- Cd(NH4)2(SO4)2(H2O)6: unit cell (measured) a = 9.433 Å, b = 12.823 Å, c = 6.286 Å
- Np (α, 293 K): unit cell (measured) a = 4.722 Å, b = 4.887 Å, c = 6.662 Å
- Ga3Ho (P63/mmc, β, RhNi2Ta type): unit cell (measured) a = 6.161 Å, c = 23.04 Å
- BaMg(CO3)2 (norsethite, rhombohedral): unit cell (measured) a = 5.02 Å, c = 16.75 Å
- Th0.33Y0.22WO4 (cubic): unit cell (measured) a = 7.103 Å
- CeFe2Al8 (CeFe2Al8 type): unit cell (measured) a = 12.51 Å, b = 14.48 Å, c = 4.07 Å
- LaF3 (hexagonal): unit cell (measured) a = 7.187 Å, c = 7.35 Å
- Na2CO3 (P63/mmc, α, 773 K): unit cell (measured) a = 5.2 Å
- HoS (Fm-3m, NaCl type): unit cell (measured) a = 5.457 Å
- Nb5Ge3 (I4/mcm, W5Si3 type): unit cell (measured) a = 10.14 Å, c = 5.15 Å
- HfOCl2(H2O)6 (powder, monoclinic, 293 K): unit cell (measured) a = 24.6 Å, b = 11.7 Å, c = 23.3 Å
- PbTiO3 (film, tetragonal perovskite, sol-gel film on Pt-coated Si): unit cell (measured) a = 3.92 Å, c = 4.07 Å